Reported measurements

## PbO2 (P42/mnm, plattnerite)
Measured results
density: 9.6 g/cm³

## Zn(AsO3OH)(H2O) (P-1, koritnigite, calculated from X-ray cell)
Measured results
density: 3.6 g/cm³